{"formula": "Sr (fcc, atomisation enthalpy at 298 K, 298 K)", "source": "measured", "cohesive energy [kJ/mol]": 164}
{"formula": "Sc", "source": "measured", "cohesive energy [kJ/mol]": 378}
{"formula": "K (standard enthalpy of atomisation from the element's standard state, not 0 K energy)", "source": "measured", "cohesive energy [kJ/mol]": 89}
{"formula": "Er (enthalpy of atomisation at 298 K, from standard state, 298 K)", "source": "measured", "cohesive energy [kJ/mol]": 317}
{"formula": "Cd (atomisation enthalpy at 298 K, 298 K)", "source": "measured", "cohesive energy [kJ/mol]": 112}
{"formula": "Fe (sublimation enthalpy)", "source": "measured", "cohesive energy [kJ/mol]": 415}
{"formula": "Sr (standard enthalpy of sublimation to atoms)", "source": "measured", "cohesive energy [kJ/mol]": 164}
{"formula": "C (Fd-3m, diamond, enthalpy of atomisation at 298.15 K, 298 K)", "source": "measured", "cohesive energy [kJ/mol]": 715}
{"formula": "Li (standard enthalpy of atomisation (sublimation), not 0 K)", "source": "measured", "cohesive energy [kJ/mol]": 159}
{"formula": "Pr (heat of sublimation at 25 C, 298 K)", "source": "measured", "cohesive energy [kJ/mol]": 356}
{"formula": "Be (enthalpy of atomization at 298 K, 298 K)", "source": "measured", "cohesive energy [kJ/mol]": 326}
{"formula": "MgH2 (298 K)", "source": "measured", "cohesive energy [kJ/mol]": 658}
{"formula": "Ho (standard enthalpy of atomization, 298 K)", "source": "measured", "cohesive energy [kJ/mol]": 301}
{"formula": "Ir (Fm-3m, fcc, atomisation enthalpy at 298 K, 298 K)", "source": "measured", "cohesive energy [kJ/mol]": 665}
{"formula": "CaCl2 (enthalpy of atomisation at 298.15 K, 298 K)", "source": "measured", "cohesive energy [kJ/mol]": 1220}
{"formula": "S (sublimation enthalpy to atoms)", "source": "measured", "cohesive energy [kJ/mol]": 277}